[measured] Na5I3(OH)2 (incongruent): melting point = 295 °C
[measured] Gd2O3: melting point = 2420 °C
[measured] SiH4: melting point = -184.7 °C
[measured] Ca(NO3)2(H2O)4 (α, congruent, hydrate in water system): melting point = 42.7 °C
[measured] Na2ZnCl4 (incongruent): melting point = 410 °C
[measured] CaV2O6: melting point = 780 °C
[measured] Pb4(BO3)2SO4 (monoclinic, congruent, approximate): melting point = 689 °C
[measured] TiN (cubic, approximate): melting point = 3000 °C
[measured] NaCl (rocksalt): melting point = 801 °C
[measured] Ta: melting point = 3020 °C
[measured] K3ZrF7: melting point = 923 °C
[measured] W2C (congruent, maximum at 30 at% C): melting point = 2795 °C
[measured] PBr2N: melting point = 190 °C
[measured] Fe2SiO4 (fayalite): melting point = 1200 °C
[measured] ErCl3: melting point = 774 °C
[measured] Mo (approximate): melting point = 2630 °C
[measured] SF5OF: melting point = -86 °C
[measured] GaAs (F-43m, zincblende): melting point = 1260 °C
[measured] Al2O3 (polycrystal, continuous fiber, >99 wt% Al2O3): melting point = 2045 °C
[measured] Bi2Mo2O9 (β): melting point = 662 °C
[measured] TaC (Fm-3m, rock salt): melting point = 3950 °C
[measured] Na3HfF7: melting point = 860 °C
[measured] Pd3Pb2 (incongruent, peritectic): melting point = 830 °C
[measured] FeS: melting point = 1189 °C